Measured properties

Q: What unit cell has been measured for ErTiO3 (orthorhombic perovskite)?
A: a = 5.318 Å, b = 5.657 Å, c = 7.613 Å.

Task: give the experimental result for CdS (P63mc, wurtzite, from (10-10) surface unit mesh).
Answer: unit cell a = 4.135 Å, c = 6.749 Å